Experimental results

| compound | bond length [Å], experimental |
|---|---|
| Ne (fcc, for Ne-Ne) | 3.2 |
| NaY(SO4)2 (mean over 8 neighbours, for Y-O) | 2.4 |
| BaSiF6 (R-3m, for Si-F, 180 K) | 1.7 |
| RbFeF4 (β, tetragonal, 8-coordinate Rb, for Rb-F) | 3 |